Experiment gives HgCl2 a unit cell of a = 5.976 Å, b = 12.768 Å, c = 4.335 Å. Experiments find that YBa2Cu3O6.91 has a unit cell of c = 11.7 Å. Experiments find that SrH2 (PbCl2 type) has a unit cell of a = 6.377 Å, b = 3.888 Å, c = 7.358 Å. Experiment gives Sb2O5(H2O)4.3 (powder, crystalline antimonic acid (cubic)) a unit cell of a = 10.25 Å. Experiment gives Pt3Zr (P63/mmc, DO24) a unit cell of a = 5.645 Å, c = 9.235 Å. Experiments find that SiO2 (P6222, β-quartz, 863 K) has a unit cell of a = 4.998 Å, c = 5.46 Å. Experiments find that CaS has a unit cell of a = 5.683 Å. Experiments find that AlPO4 (P6222, β-quartz type, 923 K) has a unit cell of a = 5.029 Å, c = 11.05 Å. Experiment gives Al2S3 (α, ordered wurtzite) a unit cell of a = 6.423 Å, c = 17.83 Å. Experiment gives CeSn3 (powder, graphical extrapolation to 293 K, 293 K) a unit cell of a = 4.721 Å. Experiment gives GdNiGa (TiNiSi type) a unit cell of a = 6.932 Å, b = 4.32 Å, c = 7.335 Å. Experiment gives SrMo0.5Zn0.5O3 (tetragonal perovskite, cell of 4 formula units) a unit cell of a = 5.561 Å, c = 7.966 Å. Experiments find that Pb5SO8 (monoclinic) has a unit cell of a = 7.282 Å. Experiment gives Eu (cI2, 298 K) a unit cell of a = 4.583 Å. Experiment gives Cu6Fe2S8Sn (P-4m2, mawsonite) a unit cell of a = 7.603 Å, c = 5.358 Å. Experiment gives Cu4SnS6 (trigonal) a unit cell of a = 3.739 Å, c = 32.941 Å.